Experiments find that Cd (hexagonal, along c, 273 K) has a resistivity of 7.79 μΩ cm.
Experiments find that Ni45Fe55 (film) has a resistivity of 48 μΩ cm.
Experiment gives Na (Im-3m, bcc, 298 K) a resistivity of 4.985 μΩ cm.
Experiment gives Ir (273 K) a resistivity of 4.58 μΩ cm.
Experiment gives Mn (P4132, β, 273 K) a resistivity of 91 μΩ cm.
Experiment gives Pb (ideally pure element, intrinsic part, 150 K) a resistivity of 10.2 μΩ cm.
Experiment gives Na (electrical conductivity, 293 K) a resistivity of 4.76 μΩ cm.
Experiments find that Mn (400 K) has a resistivity of 147.7 μΩ cm.
Experiments find that Ti2AlN (ceramic) has a resistivity of 25 μΩ cm.
Experiments find that Ag (electrolytic, 465 K) has a resistivity of 2.608 μΩ cm.
Experiment gives Bi (291 K) a resistivity of 119 μΩ cm.
Experiment gives AuIn2 (Au fcc / In sc, 273 K) a resistivity of 6.3 μΩ cm.
Experiment gives Fe (pure, 293 K) a resistivity of 10 μΩ cm.
Experiment gives MoB2 (293 K) a resistivity of 45 μΩ cm.
Experiment gives Fe (99.95 wt% commercial-purity iron) a resistivity of 10 μΩ cm.
Experiment gives Zn (along c, 298 K) a resistivity of 5.58 μΩ cm.
Experiment gives NiTi a resistivity of 100 μΩ cm.
Experiments find that Tb (along c, 298 K) has a resistivity of 101.5 μΩ cm.
Experiment gives Hf (400 K) a resistivity of 48.11 μΩ cm.
Experiment gives Pt0.9493Ir0.0507 (298 K) a resistivity of 18.23 μΩ cm.
Experiment gives HfB2 (floating-zone crystal, 298 K) a resistivity of 13.5 μΩ cm.
Experiment gives Bi (conductivity, 194 K) a resistivity of 83.61 μΩ cm.
Experiments find that Mo (polycrystal, 298 K) has a resistivity of 5.47 μΩ cm.
Experiment gives Pt0.6303Ni0.3697 (polycrystal, annealed) a resistivity of 33 μΩ cm.
Experiments find that Fe (commercial purity, 298 K) has a resistivity of 9.71 μΩ cm.
Experiments find that Bi2.2Sr1.8Ca1.05Cu2.1199Li0.0301O8 (in the basal plane, 300 K) has a resistivity of 400 μΩ cm.
Experiment gives Mg (printed as conductivity, 823 K) a resistivity of 13.5 μΩ cm.
Experiment gives Sc (ideal, residual resistivity subtracted, 295 K) a resistivity of 46.8 μΩ cm.
Experiment gives Ir (electrical conductivity, 293 K) a resistivity of 4.9 μΩ cm.
Experiments find that Ag (electrical conductivity, near room temperature, 298 K) has a resistivity of 1.59 μΩ cm.
Experiment gives Po (ideal, residual resistivity subtracted, 273 K) a resistivity of 42 μΩ cm.
Experiment gives WC (298 K) a resistivity of 19.157 μΩ cm.